- ZnS (F-43m, sphalerite, 298 K): standard entropy (experimental) 57.74 J/(mol K)
- Na2SO3 (trigonal, 298 K): standard entropy (experimental) 146 J/(mol K)
- Ag2CrO4 (298 K): standard entropy (experimental) 216 J/(mol K)
- ZnS (sphalerite, 298.15 K): standard entropy (experimental) 57.7 J/(mol K)
- SrI2 (298.15 K): standard entropy (experimental) 164 J/(mol K)
- K2O (Fm-3m, cubic C1 type, 298 K): standard entropy (experimental) 98.3 J/(mol K)
- Nd(OH)3 (hexagonal, 298 K): standard entropy (experimental) 129.87 J/(mol K)
- Na2B4O7(H2O)10 (borax, 298 K): standard entropy (experimental) 586 J/(mol K)
- NaAlSi3O8 (P-1, albite, 298 K): standard entropy (experimental) 207.4 J/(mol K)
- SrO (298 K): standard entropy (experimental) 55.58 J/(mol K)
- Na2HPO4(H2O)12 (includes residual entropy at 0 K, 298.15 K): standard entropy (experimental) 636.25 J/(mol K)
- Sn (298 K): standard entropy (experimental) 52 J/(mol K)
- NiTi (298 K): standard entropy (experimental) 53.2 J/(mol K)
- (NH4)2SO4 (mascagnite): standard entropy (experimental) 220.1 J/(mol K)
- As2Te3 (monoclinic, 298.15 K): standard entropy (experimental) 226.4 J/(mol K)
- Te (P3121, A8, 298.15 K): standard entropy (experimental) 49.497 J/(mol K)
- Bi2(SeO3)3 (uncertainty 38, not a recommended value, 298.15 K): standard entropy (experimental) 392 J/(mol K)
- Be2SiO4 (phenakite, 298 K): standard entropy (experimental) 64.5 J/(mol K)
- FeSO4 (298 K): standard entropy (experimental) 120.96 J/(mol K)
- NbCl5: standard entropy (experimental) 214 J/(mol K)
- ZnO (zincite, 298 K): standard entropy (experimental) 43.16 J/(mol K)
- CdCO3 (298 K): standard entropy (experimental) 105 J/(mol K)
- NaF (298 K): standard entropy (experimental) 51.11 J/(mol K)
- VC0.88 (298 K): standard entropy (experimental) 28.37 J/(mol K)